K2MnF4 (I4/mmm, K2NiF4 type) by measurement -> Néel temperature 42 K
Ca2Fe2O5 (orthorhombic) by measurement -> Néel temperature 730 K
Fe2O3 (R-3c, hematite, weakly ferromagnetic (canted) above Morin temperature) by measurement -> Néel temperature 955 K
NaNiF3 (cubic perovskite-related) by measurement -> Néel temperature 149 K
DyBa2Cu3O6.9 (Dy moment ordering, superconducting sample, oxygen content approximate) by measurement -> Néel temperature 0.9 K
ErAs (film, 1000 A and 200 A epitaxial films buried in GaAs(100)) by measurement -> Néel temperature 4.5 K
KMnF3 (approximate value) by measurement -> Néel temperature 88 K
CaMnO3 (perovskite) by measurement -> Néel temperature 123 K
Mn2N by measurement -> Néel temperature 301 K
KFeF3 by measurement -> Néel temperature 110 K
Bi0.18Ca0.82MnO3 (perovskite, approximate) by measurement -> Néel temperature 160 K
USb2 (P4/nmm, Cu2Sb type) by measurement -> Néel temperature 202.5 K